formula & method & melting point [°C] \\
\hline
Zn(NO3)2(H2O)4 (congruent) & experiment & 45.5 \\
FeCl2 (approximate value) & experiment & 670 \\
ZrI4 (under elevated pressure, sublimes at 1 atm) & experiment & 499 \\
LiH (cubic) & experiment & 680 \\
Ag0.879Pt0.121 & experiment & 1080 \\
Pt0.678Rh0.322 & experiment & 1900 \\
CaCl2 & experiment & 765 \\
CaCN2 (hexagonal, sublimes above 1150 C) & experiment & 1300 \\